Experimental results

[measured] CdTe (film, cubic, as-deposited, undoped, optical absorption, 298 K): optical gap = 1.47 eV